- NaCo2O4 (polycrystal, lattice part, 298 K): thermal conductivity (experimental) 1.8 W/(m K)
- W (373 K): thermal conductivity (experimental) 151.2 W/(m K)
- GdCa4O(BO3)3 (along Z (dielectric axis), 345 K): thermal conductivity (experimental) 1.88 W/(m K)
- Sr0.52Ba0.48Nb2O6 (along c, 460 K): thermal conductivity (experimental) 2.1 W/(m K)
- Bi0.88Ca0.06Pb0.06CuSeO (polycrystal, total, nominal composition, 873 K): thermal conductivity (experimental) 0.5 W/(m K)
- GaAs (film, low-temperature-grown (LTG), non-stoichiometric, annealed): thermal conductivity (experimental) 15 W/(m K)
- PbTe (n-type, doped with 0.25% Bi, 973 K): thermal conductivity (experimental) 1.22 W/(m K)
- Zn (99.997%, annealed, 200 K): thermal conductivity (experimental) 130 W/(m K)
- Cu2SnS3 (sample with excess chalcogen): thermal conductivity (experimental) 2.8 W/(m K)
- ZrSiO4 (zircon, along c, 298 K): thermal conductivity (experimental) 4.8 W/(m K)
- Ni0.889Cr0.111 (293 K): thermal conductivity (experimental) 17.445 W/(m K)
- Cu (773 K): thermal conductivity (experimental) 356 W/(m K)